| Crystal | Eg (eV) |
|---|---|
| LiCdP | 1.3 |
| palladium diphosphide | 0.65 |